Measured properties

When Cr2O3 (373 K) is measured, the thermal conductivity is 32 W/(m K). Researchers measured BeO (ceramic, 99% beryllia) and found that its thermal conductivity is 250 W/(m K). When TaC0.86 (approximate value, 293 K) is measured, the thermal conductivity is 14 W/(m K). When Cr2O3 (hexagonal) is measured, the thermal conductivity is 7.5 W/(m K). Researchers measured CeFe3CoSb12 (Im-3, polycrystal, 4.4e+21 carriers per cm³, filled skutterudite, total, p-type, 98% dense, 298 K) and found that its thermal conductivity is 1.9 W/(m K). Researchers measured BiCuSeO (lattice part, 298 K) and found that its thermal conductivity is 0.9 W/(m K). When BeO (ceramic, 99.5% pure substrate, density 2.88 g/cm3, 773 K) is measured, the thermal conductivity is 75 W/(m K). Researchers measured Zr (293 K) and found that its thermal conductivity is 22 W/(m K). Researchers measured Fe (vacuum-melted pure iron, 298 K) and found that its thermal conductivity is 84 W/(m K). When NiO (compact, 1000 K) is measured, the thermal conductivity is 5 W/(m K). When Si3N4 (ceramic, post-sintered reaction-bonded 1900 °C 2 h, La2O3 + MgO additives, 298 K) is measured, the thermal conductivity is 80 W/(m K). When V (293 K) is measured, the thermal conductivity is 29 W/(m K). When Ga2O3 (β, Ti-doped, along [010], 298 K) is measured, the thermal conductivity is 25 W/(m K). When MgO (zero porosity, 1273 K) is measured, the thermal conductivity is 7 W/(m K). Researchers measured SiC (ceramic, sintered, density 3.15 g/cm3, 293 K) and found that its thermal conductivity is 110 W/(m K). When Pt (approximate, at unspecified elevated temperature) is measured, the thermal conductivity is 69 W/(m K). When Mg1.72Fe0.28SiO4 (olivine, 298 K) is measured, the thermal conductivity is 4.8 W/(m K). Researchers measured KAlSi3O8 (orthoclase, average of literature measurements, mostly 20-35 C, 298 K) and found that its thermal conductivity is 2.4 W/(m K). When HfCoSb (F-43m, half-Heusler, 298 K) is measured, the thermal conductivity is 12 W/(m K). When Fe (0.1% impurities, 473 K) is measured, the thermal conductivity is 62 W/(m K). When As (500 K) is measured, the thermal conductivity is 35 W/(m K). Researchers measured U0.8Pu0.2N (500 K) and found that its thermal conductivity is 14 W/(m K). When U (polycrystal, alpha, 811 K) is measured, the thermal conductivity is 35 W/(m K). Researchers measured Cu (fcc) and found that its thermal conductivity is 393 W/(m K). Researchers measured Sc2SiO5 (Yb-doped laser crystal) and found that its thermal conductivity is 7.5 W/(m K). When SiO2 (quartz, natural mineral, along c, 311 K) is measured, the thermal conductivity is 11 W/(m K). When TiO2 (approximate value, 673 K) is measured, the thermal conductivity is 3.8 W/(m K). When Na0.01Sn0.96Pb0.04Se (polycrystal, p-type, perpendicular to pressing direction, 773 K) is measured, the thermal conductivity is 0.45 W/(m K). When Al2O3 (ceramic, alumina, 600 K) is measured, the thermal conductivity is 16 W/(m K). Researchers measured Mo2N (approximate value, 294 K) and found that its thermal conductivity is 17 W/(m K). When ZrNiSn (F-43m, half-Heusler, annealed one week, 298 K) is measured, the thermal conductivity is 17 W/(m K). When Ni (400 K) is measured, the thermal conductivity is 80 W/(m K).